Values from experiment

[lab-measured] Ni0.58Mn0.17Fe2.25O4 (90 K): magnetic anisotropy constant = -0.0066 MJ/m³
[lab-measured] FeNi (P4/mmm, L1_0, uniaxial Ku, partially ordered, order parameter 0.4): magnetic anisotropy constant = 1.3 MJ/m³
[lab-measured] Mn3Ge (I4/mmm, film, D0_22, sputtered film on SrTiO3 (001), 300 K): magnetic anisotropy constant = 0.91 MJ/m³
[lab-measured] Mn70Ga30 (I4/mmm, film, D0_22, effective perpendicular uniaxial anisotropy, epitaxial film): magnetic anisotropy constant = 1.2 MJ/m³
[lab-measured] SmCo2Fe2B (K1, 300 K): magnetic anisotropy constant = 14.6 MJ/m³